By experiment, one obtains for CuF2 (P21/c, monoclinic, shortest of three distances, for Cu-F) a bond length of 1.9 Å.

Measurements on Pr7Co6Al7 (P4/mbm, for Pr-Co) yield a bond length of 2.59 Å.

Measurements on RbCl (cation-anion distance, half the cubic cell edge, for Rb-Cl) yield a bond length of 3.27 Å.

By experiment, one obtains for TaCl4F (tetragonal, average Ta-Cl distance, for Ta-Cl) a bond length of 2.29 Å.

By experiment, one obtains for TlAsS2 (lorandite, shorter of two As-S distances, for As-S) a bond length of 2.23 Å.

Measurements on Cr2Te3 (P-31c, trigonal Cr2S3 type, Cr(2) site, shortest Cr-Te, for Cr-Te, 85 K) yield a bond length of 2.65 Å.

By experiment, one obtains for LaOCl (P4/nmm, PbFCl type, four M-O bonds, for La-O) a bond length of 2.39 Å.

By experiment, one obtains for ICl (α, shorter of two intramolecular bonds, for I-Cl) a bond length of 2.37 Å.